Laboratory data

formula & method & longitudinal speed of sound [km/s] \\
\hline
Al5.1Li3Cu (icosahedral quasicrystal, along twofold axis, 298 K) & experiment & 6.4 \\
Pb (cubic, 0 K) & experiment & 2.3 \\
Zn (isotropic) & experiment & 4.2 \\
AgI (F-43m, polycrystal, B3) & experiment & 2.3 \\
CaCO3 (calcite) & experiment & 6.3 \\
MnF2 (P42/mnm, rutile, isotropic Hill average from single-crystal elastic constants, 298 K) & experiment & 5.7 \\
Pr & experiment & 2.7 \\
Na0.84Ca0.16Al1.16Si2.84O8 (plagioclase, along [100]) & experiment & 5.7 \\
BaSO4 (298 K) & experiment & 4.3 \\
MgSiO3 (orthorhombic, Hill average from single-crystal elastic constants, 298 K) & experiment & 8.1 \\
TeO2 (paratellurite, along [001]) & experiment & 4.2 \\
Hg (solid, solid, probably near melting point) & experiment & 1.7 \\